Reported measurements

Measurements on Mg(OH)2 yield a density of 2.4 g/cm³. Measurements on LiHf2(PO4)3 (directly measured density) yield a density of 4.3 g/cm³. Measurements on K2Ti6O13 (whisker) yield a density of 3.5 g/cm³. By experiment, one obtains for B2O3(H2O)3 (sassolite, triclinic) a density of 1.5 g/cm³. Measurements on Mg(NH4)2(SO4)2(H2O)6 yield a density of 1.7 g/cm³. Measurements on CrF3 (R-3c, trigonal) yield a density of 3.8 g/cm³. Measurements on Pu (α) yield a density of 20 g/cm³. Measurements on LiInS2 (annealed, rose-coloured) yield a density of 3.4 g/cm³.